- V3Ga (Pm-3n, A15): superconducting temperature (measured) 15.9 K
- V3Si (fast-neutron irradiated 4x10^20 cm^-2, annealed 300 C): superconducting temperature (measured) 2.3 K